Measured properties

## CaB6
Measured results
band gap: 1.0 eV

## Si (Fd-3m, diamond structure)
Measured results
band gap: 1.15 eV

## Ga0.471In0.529P (film, direct, ordered regions (partial CuPt-type ordering), low excitation density, photoluminescence)
Measured results
band gap: 1.89 eV

## Ga2O3 (bulk)
Measured results
band gap: 4.9 eV

## GaAs (direct, 0 K)
Measured results
band gap: 1.52 eV

## ZnO (P63mc, wurtzite, direct, below 10 K)
Measured results
band gap: 3.44 eV

## HfO2 (film, polycrystalline ALD film)
Measured results
band gap: 5.8 eV

## Al0.55Ga0.45Sb (zone cast ingot, p-type 1e17 to 4e17 cm-3, optical, 300 K)
Measured results
band gap: 1.38 eV

## AgGaP2Se6 (α, orthorhombic)
Measured results
band gap: 2.6 eV

## CdSe (P63mc, wurtzite, at Γ)
Measured results
band gap: 1.73 eV

## Ba2Bi3Nb2O11Cl (Sillén-Aurivillius n = 2)
Measured results
band gap: 2.6 eV

## Bi0.52Ba0.33Na0.15Fe0.52Ti0.33Nb0.15O3 (ceramic, approximate)
Measured results
band gap: 2.95 eV